Values from experiment

composition & method & cohesive energy [kJ/mol] \\
\hline
Al (heat of sublimation) & experiment & 330.1 \\
Po (0 K) & experiment & 145 \\
Te (enthalpy of atomisation at 298 K, not 0 K, 298 K) & experiment & 196.6 \\
Ni & experiment & 431 \\
Te (atomization enthalpy at 298 K, 298 K) & experiment & 215.6 \\
Zn (heat of sublimation at 25 C, 298 K) & experiment & 131 \\
Th (sublimation enthalpy to atoms at 298 K, 298 K) & experiment & 595.3 \\
Cd (heat of atomization at 298 K, 298 K) & experiment & 111 \\
Li (Im-3m, bcc, atomisation enthalpy at 298 K, 298 K) & experiment & 160.8 \\
Zr (P63/mmc, α, A3 (hcp), enthalpy of sublimation at 298 K, 298 K) & experiment & 608.8 \\
Mg(OH)2 (atomisation enthalpy at 298 K, 298.15 K) & experiment & 2005.9 \\
Sn (atomization enthalpy at 298 K, 298 K) & experiment & 302 \\
Sc (standard enthalpy of atomization, not 0 K) & experiment & 378 \\
Dy & experiment & 294 \\
Al (standard atomisation enthalpy) & experiment & 314 \\
Zn (enthalpy of atomisation at 298 K, 298 K) & experiment & 130.5 \\
V (atomisation enthalpy at 298 K, 298 K) & experiment & 515 \\
Mg (enthalpy of formation of gaseous atoms at 298 K, 298 K) & experiment & 150 \\
Pd (atomization enthalpy at 25 C, 298 K) & experiment & 376.6 \\
Pt (sublimation enthalpy at 298 K, 298 K) & experiment & 565.7 \\
Zn (heat of atomization at 25 C, 298 K) & experiment & 131 \\
Al (enthalpy of atomization) & experiment & 326 \\
Re (hcp, atomization enthalpy at 298.15 K, not 0 K, 298.15 K) & experiment & 783 \\
Pd (enthalpy of atomization at 298 K, 298 K) & experiment & 381 \\